Measured properties

SiC (α) was studied experimentally, and its electron mobility equals 500 cm²/(V s). SiC (R3m, 3e+16 carriers per cm³, 15R, n-type, 110 to 140 K) was studied experimentally, and its electron mobility equals 1090 cm²/(V s). As measured, Ba7.59Eu0.25Ga15.83Sn30.39 (I-43m, 4.2e+19 carriers per cm³, type-VIII clathrate, n-type, Sn flux, Hall, 300 K) is found to have an electron mobility of 18 cm²/(V s). As measured, C (diamond, approximate value, 298 K) is found to have an electron mobility of 1800 cm²/(V s). As measured, In0.498Ga0.502P (film, epitaxial, lattice matched to GaAs, Hall, 175 K) is found to have an electron mobility of 5520 cm²/(V s). Hg0.796Cd0.204Te (3e+13 carriers per cm³, n-type, 77 K) was studied experimentally, and its electron mobility equals 270000 cm²/(V s). GaAs (doped, resistivity 0.01 ohm cm) was studied experimentally, and its electron mobility equals 4300 cm²/(V s). As measured, Ga2O3 (C2/m, film, 6.8e+19 carriers per cm³, β, Si-doped, MBE on (010) Ga2O3) is found to have an electron mobility of 81 cm²/(V s). GaAs (film, 3.1e+15 carriers per cm³, n-type, vapor phase epitaxial, Hall, 300 K) was studied experimentally, and its electron mobility equals 6220 cm²/(V s). As measured, SnO2 (film, 3.5e+19 carriers per cm³, sputtered at 200 C substrate, Hall) is found to have an electron mobility of 15 cm²/(V s). As measured, In0.53Ga0.47As (film, 2.5e+16 carriers per cm³, not intentionally doped, n-type, LPE on semi-insulating InP, Hall, 300 K) is found to have an electron mobility of 8500 cm²/(V s). GaN (Hall, 300 K) was studied experimentally, and its electron mobility equals 1240 cm²/(V s). GaAs (2.2e+17 carriers per cm³, S-diffused n-type layer, maximum in depth profile, Hall, 298 K) was studied experimentally, and its electron mobility equals 3930 cm²/(V s). As measured, GaAs is found to have an electron mobility of 9500 cm²/(V s). ZnSe (film, 1e+17 carriers per cm³, LPE film, unintentionally Ga-doped, 298 K) was studied experimentally, and its electron mobility equals 100 cm²/(V s). In0.14Ga0.86N (film, 5e+18 carriers per cm³, in the basal plane, Hall, 300 K) was studied experimentally, and its electron mobility equals 10 cm²/(V s).